Reported measurements

According to lab measurements, KNa3Al4Si4O16 (nepheline, hexagonal, Hill average of single-crystal stiffnesses, 298 K) has a transverse speed of sound of 3.594 km/s.
According to lab measurements, Ba8Al15Si31 (clathrate, sample A, 298 K) has a transverse speed of sound of 3.5 km/s.
According to lab measurements, CaMoO4 (tetragonal, Hill average of single-crystal constants, adiabatic, 298 K) has a transverse speed of sound of 3.066 km/s.
In the laboratory, Cu0.7Zn0.3 (yellow brass) shows a transverse speed of sound of 2.1 km/s.